According to lab measurements, TiCoSn has a Curie temperature of 143 K.